Laboratory data

ZnCO3 (at 589 nm, smithsonite) | experimental | birefringence 0.23